Experiments find that Ni (at 1000 nm) has an extinction coefficient of 5.26.
Experiment gives Co (at 12398 nm, along c) an extinction coefficient of 37.87.
Experiments find that MoSe2 (monolayer, at 633 nm) has an extinction coefficient of 1.0062.
Experiments find that SiO (amorphous, at 619.9 nm) has an extinction coefficient of 0.012.
Experiment gives Al (at 500 nm) an extinction coefficient of 5.573.
Experiment gives Mg2Sn (at 550 nm, approximate value) an extinction coefficient of 4.5.
Experiment gives InP (at 488 nm, 298 K) an extinction coefficient of 0.53.
Experiments find that Se (amorphous, at 257.3 nm, glassy) has an extinction coefficient of 1.26.
Experiments find that C (at 400 nm, graphite, in the basal plane, 298 K) has an extinction coefficient of 1.2236.
Experiments find that GeO2 (amorphous, at 10600 nm) has an extinction coefficient of 0.9.
Experiments find that Al (at 488 nm) has an extinction coefficient of 5.92.
Experiments find that Nb (at 506 nm) has an extinction coefficient of 2.9.
Experiment gives Ag (at 395 nm, bulk sample) an extinction coefficient of 1.91.
Experiment gives K (film, at 253.6 nm, evaporated) an extinction coefficient of 0.049.
Experiments find that Sn (film, at 1500 nm, white tin, 293 K) has an extinction coefficient of 8.67.
Experiment gives SiO2 (amorphous, at 4592 nm) an extinction coefficient of 0.000256.
Experiment gives ZnS (at 104.8 nm) an extinction coefficient of 0.75.
Experiments find that Au (at 632.8 nm, bulk) has an extinction coefficient of 3.12.
Experiment gives GaAs (at 400 nm, pseudo-optical function, no overlayer correction) an extinction coefficient of 2.146.
Experiment gives Ge (at 405 nm, bulk sample) an extinction coefficient of 2.2.
Experiments find that C (amorphous, film, at 632 nm, diamond-like carbon, laser-ablated from graphite, 308 nm, 1.25e8 W/cm2) has an extinction coefficient of 0.13.
Experiments find that Ta2O5 (film, at 600 nm) has an extinction coefficient of 0.001.
Experiments find that PbS (at 413.3 nm) has an extinction coefficient of 3.
Experiment gives Au (at 484 nm, 298 K) an extinction coefficient of 1.86.